Measured properties

- Nb (in vacuum, 2520 K): mean surface energy (measured) 2.1 J/m²
- Cu (solid-vapour, used for boundary data at 1065 C): mean surface energy (measured) 1.67 J/m²
- Sn (in vacuum, 490 K): mean surface energy (measured) 0.685 J/m²
- Fe (γ, 1648 K): mean surface energy (measured) 2.15 J/m²
- Au (923 to 1123 K): mean surface energy (measured) 1.55 J/m²
- W (in vacuum, 2000 K): mean surface energy (measured) 2.9 J/m²
- Fe (generally measured at elevated temperature): mean surface energy (measured) 2 J/m²
- W (bcc, 2273 K): mean surface energy (measured) 2.8 J/m²